| compound | work function [eV], lab-measured |
|---|---|
| ReO3 (film, polycrystalline thin film) | 6.75 |
| V | 4.3 |
| Sr (polycrystal, averaged literature data) | 2.35 |
| V | 4 |
| Sc (thermionic) | 3.23 |
| Ba3Sm4O9 (thermionic, 1300 K) | 2.32 |
| Zn | 3.96 |
| Fe ((110) face) | 5.07 |
| Ge (diamond, 300 K) | 4.4 |
| Nb (Im-3m, bcc) | 4 |
| Sr (value at 0 K) | 2.6 |
| Mg (polycrystal, preferred literature value) | 3.65 |